Measured properties

HoBa2Cu3O7 (Pmmm, orthorhombic, Ba-O(1) bond, for Ba-O) | measured | bond length 2.75 Å
ErBa2Cu3O6.99 (Pmmm, orthorhombic, Cu(2)-O(2), in CuO2 sheet along b, for Cu-O) | measured | bond length 1.955 Å
Ni (polycrystal, first PDF peak position, for Ni-Ni) | measured | bond length 2.5 Å
BaCl2 (for Ba-Cl) | measured | bond length 3.18 Å
Sn3O(OH)2SO4 (mean, 4-coordinate Sn site, for Sn-O) | measured | bond length 2.27 Å
Hg2AlF5(H2O)2 (I4cm, mean, for Al-F) | measured | bond length 1.8 Å
TlI (Pm-3m, CsCl type, derived from lattice constant, for Tl-I) | measured | bond length 3.635 Å
K2SeBr6 (powder, for Se-Br) | measured | bond length 2.54 Å
As2O5 (tetrahedral AsO4 units, for As-O) | measured | bond length 1.68 Å
Hg2Cl2 (β, tetragonal, for Hg-Cl) | measured | bond length 2.41 Å
(NH4)2SbBr6 (Sb(III) site, for Sb-Br) | measured | bond length 2.795 Å
Co (Fm-3m, fcc, foil, fitted with fcc structure, for Co-Co) | measured | bond length 2.501 Å